Q: What unit cell has been measured for AuZn (Pm-3m, B2)?
A: a = 3.12 Å.

Q: What unit cell has been measured for Sc(PO3)3 (C form)?
A: a = 10.844 Å, b = 19.582 Å, c = 9.694 Å.

Task: give the experimental result for TmFe10Si2 (I4/mmm, ThMn12 type).
Answer: unit cell a = 8.369 Å, c = 4.733 Å

Q: What unit cell has been measured for Si (Si-IV (hexagonal diamond), refitted to observed d-spacings; hexagonal structure questioned, along c, 298 K)?
A: c = 6.374 Å.

Q: What unit cell has been measured for Cu2HgGeS4 (low-temperature tetragonal)?
A: a = 5.49 Å.

Task: give the experimental result for Gd3(BO3)2F3 (powder, synthesised at 3 GPa).
Answer: unit cell a = 12.484 Å, b = 6.214 Å, c = 8.347 Å

Task: give the experimental result for Sr6Na2La2(PO4)6(OH)2 (P-3, apatite).
Answer: unit cell a = 9.647 Å, c = 7.17 Å

Q: What unit cell has been measured for BaUO4?
A: a = 5.751 Å, b = 8.135 Å, c = 8.236 Å.

Task: give the experimental result for P (black, orthorhombic).
Answer: unit cell a = 3.316 Å, b = 10.478 Å, c = 4.376 Å

Q: What unit cell has been measured for La2O2S (Ce2O2S type)?
A: a = 4.052 Å, c = 6.941 Å.

Q: What unit cell has been measured for Mn3B(PO4)(OH)6 (seamanite)?
A: c = 6.71 Å.

Task: give the experimental result for Ag2ZnGeS4 (I-42m, powder, Cu2FeSnS4 type).
Answer: unit cell a = 5.746 Å, c = 10.332 Å

Q: What unit cell has been measured for NH4I (CsCl type, form stable below -18 C)?
A: a = 4.37 Å.

Task: give the experimental result for Sc2Be17 (R-3m, Th2Zn17 type).
Answer: unit cell a = 7.61 Å, c = 11.25 Å

Q: What unit cell has been measured for SrHfO3 (perovskite, cubic perovskite cell)?
A: a = 4.08 Å.

Q: What unit cell has been measured for K16.3Na8.3Ba75.4Nb175.4O526.2 (tetragonal tungsten bronze)?
A: a = 12.514 Å, c = 4.017 Å.

Task: give the experimental result for Te3SeO8 (triclinic).
Answer: unit cell a = 4.854 Å, b = 6.902 Å, c = 11.515 Å

Q: What unit cell has been measured for SnI4 (cP40)?
A: a = 12.27 Å.

Task: give the experimental result for MoC0.42 (β-Mo2C, hexagonal L3', carbon disordered).
Answer: unit cell a = 2.995 Å, c = 4.73 Å

Task: give the experimental result for Y2NdFe5O12 (Ia-3d, garnet).
Answer: unit cell a = 12.454 Å

Q: What unit cell has been measured for YbI2 (P-3m1, CdI2 type (C6))?
A: a = 4.49 Å, c = 6.97 Å.

Task: give the experimental result for TlPdF3 (Pm-3m, cubic perovskite).
Answer: unit cell a = 4.301 Å

Task: give the experimental result for BeCu (Pm-3m, CsCl type, 298 K).
Answer: unit cell a = 2.7 Å

Q: What unit cell has been measured for Cr2O3 (Fd-3m, γ, spinel)?
A: a = 8.36 Å.

Q: What unit cell has been measured for Ag41In44Yb15 (2/1 approximant, Tsai-type)?
A: a = 24.88 Å.

Task: give the experimental result for Yb3O(OH)5Cl2 (Y3O(OH)5Cl2 type).
Answer: unit cell b = 3.72 Å

Task: give the experimental result for Cr(NH3)5(H2O)(SO4)Br (K2PtCl6 type).
Answer: unit cell a = 10.53 Å

Q: What unit cell has been measured for Fe2CrAl (Fm-3m, L2_1)?
A: a = 5.805 Å.

Q: What unit cell has been measured for CoS2 (pyrite)?
A: a = 5.535 Å.

Task: give the experimental result for CuSO4 (chalcocyanite).
Answer: unit cell a = 6.698 Å, b = 8.396 Å, c = 4.829 Å

Task: give the experimental result for RbO2 (I4/mmm, tetragonal C11a, face-centred cell setting).
Answer: unit cell a = 5.98 Å

Task: give the experimental result for NdCo4B (P6/mmm, CeCo4B type, 298 K).
Answer: unit cell c = 6.888 Å